Laboratory data

Experiment gives PuAl2 (Fd-3m, Cu2Mg type, Al-rich, for Pu-Al) a bond length of 3.254 Å.

Experiments find that La4Os6O19 (I23, La4Re6O19 type, for Os-Os) has a bond length of 2.499 Å.